{"formula": "CuI (F-43m, at 946 nm, zincblende, d14)", "source": "experimental", "second-harmonic coefficient [pm/V]": -3.47}
{"formula": "AgGaSe2 (at 10600 nm, tetragonal, class -42m, d36)", "source": "experimental", "second-harmonic coefficient [pm/V]": 37.4}
{"formula": "LiNbO3 (at 852 nm, d33, absolute value, 5 mol% MgO-doped)", "source": "experimental", "second-harmonic coefficient [pm/V]": 28.4}
{"formula": "PbNb4O11 (at 1064.2 nm, d31)", "source": "experimental", "second-harmonic coefficient [pm/V]": 6.5}